Experimental results

composition & method & extinction coefficient \\
\hline
WSe2 (monolayer, at 633 nm) & experiment & 0.4332 \\
AlSb (at 20000 nm, 300 K) & experiment & 0.001 \\